Experimental results

Researchers measured CaS (oldhamite, 298.15 K) and found that its standard entropy is 13.54 cal/(mol K).
When GeI4 (298.15 K) is measured, the standard entropy is 64.8 cal/(mol K).
Researchers measured PbO (red, 298 K) and found that its standard entropy is 15.9 cal/(mol K).
When As2O3 (cubic, 298 K) is measured, the standard entropy is 25.66 cal/(mol K).
Researchers measured CrS (298 K) and found that its standard entropy is 15.3 cal/(mol K).
When MnCl2(H2O)2 (298 K) is measured, the standard entropy is 52.3 cal/(mol K).
When USi2 (298 K) is measured, the standard entropy is 19.6 cal/(mol K).
Researchers measured NiF2 (298 K) and found that its standard entropy is 17.59 cal/(mol K).